| formula | unit cell, measured |
|---|---|
| Bi2Pt (powder, α, cubic) | a = 6.683 Å |
| YbC2 (I4/mmm, tetragonal, larger face-centred tetragonal cell) | a = 5.12 Å, c = 6.09 Å |
| Co2P (PbCl2 type) | a = 6.608 Å, b = 5.646 Å, c = 3.513 Å |
| Fe3C (cementite) | b = 5.04 Å, c = 6.7 Å |
| Ga2.8O3.5N0.5 (Fd-3m, cubic spinel) | a = 8.2 Å |
| Na1.67Mg0.67Al10.33O17 (β''-Al2O3) | a = 5.61 Å, c = 33.54 Å |
| Al4(OH)10SO4(H2O)4 (basaluminite) | a = 12.954 Å, b = 10.004 Å, c = 11.064 Å |
| Na2CaSiO4 (cubic) | a = 22.456 Å |
| ThFe5 (P6/mmm, D2d) | a = 5.111 Å, c = 4.052 Å |
| Ti2O3 (R-3c) | a = 5.16 Å, c = 13.57 Å |
| IrSbSe (pyrite type, ordered, 298 K) | a = 6.184 Å |
| Lu (P63/mmc, hcp) | a = 3.509 Å, c = 5.559 Å |
| Al2O3 (hexagonal) | a = 4.756 Å, c = 12.989 Å |
| Ni75.5Al24.5 (Pm-3m, polycrystal, γ', annealed at 1100 C, before deformation) | a = 3.565 Å |
| NbC (fcc, 1773 K) | a = 4.519 Å |
| Mo2C (β, hexagonal) | c = 4.724 Å |